As measured, CoSi2 is found to have a heat of fusion of 100 kJ/mol.
RuO4 was studied experimentally, and its heat of fusion equals 11 kJ/mol.
As measured, Fe0.947O (1650 K) is found to have a heat of fusion of 31 kJ/mol.
As measured, PuBr3 is found to have a heat of fusion of 52 kJ/mol.